Experimental results

- SiC (P63mc, film, 4H, Z1/2 centre, n-type epilayer, for C vacancy): defect level below the conduction band (experimental) 0.647 eV
- SiC (P63mc, 4H, double acceptor, (-/2-) charge transition, quasicubic site, 51Cr implanted, for Cr): defect level below the conduction band (experimental) 0.18 eV
- CdS (donor, for Cl): defect level below the conduction band (experimental) 0.03 eV
- Ge (second acceptor, Au-- state, substitutional, for Au): defect level below the conduction band (experimental) 0.2 eV
- Ge (acceptor, 2-/3-, substitutional, for Au): defect level below the conduction band (experimental) 0.056 eV
- Si (shallow donor, ground state, for As): defect level below the conduction band (experimental) 0.053 eV
- Si (interstitial, for C): defect level below the conduction band (experimental) 0.12 eV
- Si (donor, PtH-related, for Pt-H complex): defect level below the conduction band (experimental) 0.18 eV
- Ge (acceptor, -/2-, substitutional, for Au): defect level below the conduction band (experimental) 0.215 eV
- GaAs (donor, for Se): defect level below the conduction band (experimental) 0.00587 eV
- Ge (Fd-3m, diamond, donor, for Sb): defect level below the conduction band (experimental) 0.01 eV
- Ge (Fd-3m, diamond, shallow donor, for Sb): defect level below the conduction band (experimental) 0.01 eV
- Si (diamond, donor, for P): defect level below the conduction band (experimental) 0.044 eV
- Ge (electron trap, Zr-related centre, appears after room-temperature storage, for Zr): defect level below the conduction band (experimental) 0.37 eV
- Si (second Au level, for Au): defect level below the conduction band (experimental) 0.54 eV
- Si (A-center, n-type Si, fast-neutron irradiated, for vacancy-oxygen): defect level below the conduction band (experimental) 0.16 eV